Researchers measured Al0.479Ga0.521N (film, wurtzite, strained 1.6 um epitaxial film on silicon, Al content from EDX) and found that its unit cell is a = 3.158 Å, c = 5.101 Å.
When GaSe (P63/mmc, β (GaS type), β assignment uncertain) is measured, the unit cell is c = 15.919 Å.
Researchers measured K2Ca(SO4)2(H2O) (syngenite) and found that its unit cell is a = 9.771 Å, b = 7.146 Å, c = 6.251 Å.
Researchers measured BaTl0.5Ta0.5O3 ((NH4)3FeF6 type) and found that its unit cell is a = 8.42 Å.